CrSBr
Band gap: 1.5 eV

Nd2S3
Band gap: 2.65 eV